Laboratory data

- Ru(NH3)5N2Cl2 (cubic): density (experimental) 1.83 g/cm³
- PbSO4 (α, orthorhombic, 293 K): density (experimental) 6.35 g/cm³
- Fe (initial density of shock-test sample): density (experimental) 7.85 g/cm³
- Sb2S3 (black, 298 K): density (experimental) 4.6 g/cm³
- GaAsO4 (hexagonal, calculated from X-ray cell): density (experimental) 4.2 g/cm³
- MgCr2O4: density (experimental) 4.43 g/cm³
- Cs3Ag2Ba(CNS)7: density (experimental) 3.03 g/cm³
- ScNi6Ge6 (P6/mmm): density (experimental) 7.72 g/cm³